Values from experiment

Sr4KLiNb10O30 (293 K) | experimental | elastic constant C13 75 GPa
MgCd3 (P63/mmc) | experimental | elastic constant C13 29.7 GPa
Ti44Al56 | experimental | elastic constant C13 74 GPa
MgF2 (tetragonal, 298 K) | experimental | elastic constant C13 61.5 GPa
PbMoO4 (tetragonal, 298 K) | experimental | elastic constant C13 53 GPa
Cd (80 K) | experimental | elastic constant C13 41.29 GPa
PbMg0.24Nb0.48Ti0.28O3 (PMN-28%PT, orthorhombic-type constants, constant electric field) | experimental | elastic constant C13 22.2 GPa
PbMoO4 (I41/a, 298 K) | experimental | elastic constant C13 53 GPa
TeO2 (paratellurite, 298 K) | experimental | elastic constant C13 21.2 GPa
CaMoO4 (293 K) | experimental | elastic constant C13 44.8 GPa
H2O (hexagonal ice, 268 K) | experimental | elastic constant C13 5.81 GPa
Lu (P63/mmc, hcp, 147.4 K) | experimental | elastic constant C13 28.1 GPa
Tb | experimental | elastic constant C13 21.8 GPa
NH4H2PO4 | experimental | elastic constant C13 20 GPa
KH2PO4 (tetragonal, 298 K) | experimental | elastic constant C13 14.3 GPa
PbMoO4 (tetragonal, 293 K) | experimental | elastic constant C13 50.7 GPa
LiTaO3 (constant field, 298 K) | experimental | elastic constant C13 74 GPa
ZnO (hexagonal, 293 K) | experimental | elastic constant C13 101.3 GPa
H2O (P63/mmc, ice Ih, isothermal, corrected from adiabatic data, 257 K) | experimental | elastic constant C13 5.51 GPa
GaPO4 (low-temperature form, point group 32, 298 K) | experimental | elastic constant C13 24.87 GPa
Mg | experimental | elastic constant C13 21.4 GPa
Be3Al2Si6O18 (beryl, 298 K) | experimental | elastic constant C13 114.5 GPa
Al2O3 (sapphire, 293 K) | experimental | elastic constant C13 115 GPa
FeSiO3 (ferrosilite (orthorhombic pyroxene), 298 K) | experimental | elastic constant C13 72 GPa